formula	transition pressure (experimental) [GPa]
Yb (ccp, to hP3-Nd type structure)	98
GaP (to high-pressure phase, inferred beta-Sn structure; under shock loading)	22.9
I (bct, I-III, to fcc I-IV)	55
CuAlO2 (R-3m, delafossite, rhombohedral, to unidentified phase)	34